Values from experiment

Measurements on Al0.12Ga0.88N (film, acceptor, thermal activation energy, Mg concentration 3e18 cm-3, before irradiation, for Mg) yield a defect level above the valence band of 0.17 eV.